Take the energy gap of Pb3Nb2O8 to be 2.72 eV. Eg(zinc molybdenum oxide (ZnMoO4)) = 3.22 eV. Ba5Ta4O15 possesses an energy gap of 3.9 eV. The energy gap of NpAl2 is 0 eV, as it is metallic.